| formula | bulk modulus [GPa], measured |
|---|---|
| InTe (6-coordinate) | 70 |
| Al2O3 (ceramic) | 243 |
| Ti0.716Al0.284 (P63/mmc, α2) | 131 |
| MnF2 | 88 |
| SiO2 (β-quartz, adiabatic, Hill average from single-crystal constants, 1000 K) | 68 |
| AlN (P63mc, wurtzite) | 208 |
| Ir (300 K) | 355 |
| Ge (Fd-3m, diamond, from stiffness constants) | 78 |